Li (P63/mmc, hcp, 78 K) by measurement -> unit cell a = 3.103 Å
NaCl by measurement -> unit cell a = 5.58 Å
CaMg(CO3)2 (R-3, dolomite, 973 K) by measurement -> unit cell a = 4.827 Å, c = 16.279 Å
RbPO3 (powder, II) by measurement -> unit cell a = 14.47 Å, b = 4.628 Å, c = 11.16 Å
P (black, orthorhombic) by measurement -> unit cell a = 3.314 Å, b = 4.376 Å, c = 10.48 Å
La0.60Sr0.40MnO3 (film, epitaxially strained on SrTiO3 (001)) by measurement -> unit cell a = 3.91 Å, c = 3.84 Å
AlPO4 (C8, quartz type, form stable below 800 C) by measurement -> unit cell a = 4.92 Å, c = 10.91 Å
Mn1.577Fe1.423O4 (Fd-3m, spinel, 1523 K) by measurement -> unit cell a = 8.622 Å
ScInSi2O7 by measurement -> unit cell a = 6.563 Å, b = 8.55 Å, c = 4.692 Å
Dy(NO3)3(H2O)6 by measurement -> unit cell a = 6.703 Å, b = 9.048 Å, c = 11.535 Å
Mg0.34Fe0.66Al2(PO4)2(OH)2 (scorzalite, P21/n setting, natural mineral, Mg:Fe from analysis of same locality) by measurement -> unit cell a = 7.15 Å, b = 7.32 Å, c = 7.14 Å
EuTiO3 (powder, CaTiO3 type (perovskite), doubled perovskite cell) by measurement -> unit cell a = 7.81 Å
Ti4Sb (P63/mmc, Ni3Sn type) by measurement -> unit cell a = 5.95 Å, c = 4.8 Å
(NH4)2Mg(SO4)2(H2O)6 (boussingaultite) by measurement -> unit cell a = 9.3 Å, b = 12.6 Å, c = 6.21 Å
Pb5(PO4)3F (apatite) by measurement -> unit cell c = 7.3 Å
CoBPO4(OH)2 by measurement -> unit cell a = 7.455 Å, c = 12.74 Å
MnO2 (nsutite, γ) by measurement -> unit cell a = 4.43 Å, b = 9.36 Å, c = 2.85 Å
(Sn0.94Bi0.06Se)1.127VSe2 (film, misfit layer, Sn1-xBixSe sublattice) by measurement -> unit cell a = 6.022 Å
LiMn2O4 (Fd-3m, powder, spinel, main phase of nominal LiMn2O4 sample) by measurement -> unit cell a = 8.245 Å
CaAl2Si2O8 (svyatoslavite) by measurement -> unit cell a = 8.232 Å, b = 8.606 Å, c = 4.852 Å
LiNbSe2 by measurement -> unit cell a = 3.496 Å
PtBi2 (P-3, h2, distorted CdI2 type) by measurement -> unit cell a = 6.57 Å, c = 6.16 Å
KFe3(SO4)2(OH)6 (R-3m, jarosite, along c) by measurement -> unit cell c = 17.119 Å
Zr (P63/mmc, α, hcp, 298 K) by measurement -> unit cell c = 5.139 Å